For Pa, the energy gap is zero.

The conduction band of MgSiP₂ lies around 2.03 eV above its valence band.